Reported measurements

compound, source, unit cell
NaZr2(PO4)3, experimental, "a = 8.8 Å, c = 22.76 Å"